Laboratory data

Task: give the experimental result for Hg (hexagonal, solid at melting point, 234 K).
Answer: density 14.139 g/cm³

Task: give the experimental result for MgO (298 K).
Answer: density 3.603 g/cm³